Values from experiment

Task: give the experimental result for ReB2.
Answer: Young's modulus 712 GPa

Q: What Young's modulus has been measured for Al2O3 (fibre, tensile modulus)?
A: 323 GPa.

Q: What Young's modulus has been measured for SiO2 (amorphous, fused silica)?
A: 78.45 GPa.

Task: give the experimental result for Ta (bcc, 773 K).
Answer: Young's modulus 170 GPa

Q: What Young's modulus has been measured for Ru (annealed)?
A: 413.7 GPa.

Task: give the experimental result for Ag (film, evaporated film).
Answer: Young's modulus 76 GPa

Q: What Young's modulus has been measured for NaAl11O17 (ceramic, beta alumina, nominal composition)?
A: 210 GPa.

Task: give the experimental result for WC (P-6m2, Bh type, simple hexagonal).
Answer: Young's modulus 712.94 GPa

Q: What Young's modulus has been measured for SiC (ceramic, hot-pressed, density 3.19-3.20 g/cm3)?
A: 440 GPa.

Task: give the experimental result for Tl (low reliability, 293 K).
Answer: Young's modulus 7.9 GPa

Q: What Young's modulus has been measured for UO2 (Fm-3m, ceramic, CaF2 type)?
A: 226 GPa.

Q: What Young's modulus has been measured for Ti?
A: 109.2 GPa.